Values from experiment

composition, source, Debye temperature [K]
"Yb (calorimetric, 0 K)", measured, 118
"Bi2Te3 (R-3m, from elastic moduli, extrapolated to 0 K, elastic)", measured, 164.9
"Ca (Fm-3m, fcc, calorimetric, 0 K)", measured, 234
"PbCl2 (orthorhombic, from Hill average velocities, elastic, 298 K)", measured, 148.7
"MgSiO3 (perovskite, from measured sound velocities and density, elastic, 298 K)", measured, 1094
"HfRh (annealed 3 h at 1600 °C, calorimetric)", measured, 270
Pt (moderate-temperature value), measured, 230
"AuCu3 (limit T to 0 K, calorimetric)", measured, 285
"CsCl (Pm-3m, CsCl structure, elastic, 298 K)", measured, 159
Ba8Ni6Ge40 (calorimetric), measured, 307
KBr (calorimetric), measured, 180
"Mo (Im-3m, b.c.c., 298 K)", measured, 377